What is the gap of LaRu3Si2? It has none, as it is a metal. LaRhSn is metallic, so its gap is 0 eV.